Researchers measured Sc1.37S2 and found that its resistivity is 300 μΩ cm. Researchers measured ZrB2 (298 K) and found that its resistivity is 9.2 μΩ cm. When Cr (Im-3m, bcc, 293 K) is measured, the resistivity is 13 μΩ cm. Researchers measured NbB and found that its resistivity is 32 μΩ cm. When Au3Cu (ordered, phonon part only, 298 K) is measured, the resistivity is 3.7 μΩ cm. When Be (residual resistivity ratio 10.0, along c, 300 K) is measured, the resistivity is 5.1 μΩ cm. When VC (Fm-3m, ceramic, NaCl type) is measured, the resistivity is 65 μΩ cm. Researchers measured Er (polycrystal, 78.2 K) and found that its resistivity is 41 μΩ cm. When Sc (α, along c, 298 K) is measured, the resistivity is 27 μΩ cm. Researchers measured Cu0.9Zn0.1 (annealed, 293 K) and found that its resistivity is 3.9 μΩ cm. When Ag0.9Pd0.1 is measured, the resistivity is 5.8 μΩ cm. Researchers measured Co (P63/mmc, hcp, 295 K) and found that its resistivity is 5.8 μΩ cm. When Ag (ideal resistivity, 295 K) is measured, the resistivity is 1.6 μΩ cm. When Mg (along c, 291 K) is measured, the resistivity is 3.8 μΩ cm. When Be (polycrystal, 80 K) is measured, the resistivity is 0.075 μΩ cm. When Cu0.9903Zn0.0097 (350 K) is measured, the resistivity is 2.4 μΩ cm. Researchers measured WSi2 (bulk material, depends strongly on preparation) and found that its resistivity is 12 μΩ cm. When C (graphite, natural crystal, in the basal plane, 78 K) is measured, the resistivity is 20 μΩ cm. When PtSi (film, 60 nm thick film, approximate value) is measured, the resistivity is 34 μΩ cm. Researchers measured Sm (trigonal) and found that its resistivity is 94 μΩ cm. When Ni (273 K) is measured, the resistivity is 6.2 μΩ cm. When TiC (293 K) is measured, the resistivity is 53 μΩ cm. Researchers measured TiB2 (hexagonal) and found that its resistivity is 14 μΩ cm. Researchers measured NbSi2 (film, metal on polysilicon, sintered at 900 C) and found that its resistivity is 50 μΩ cm.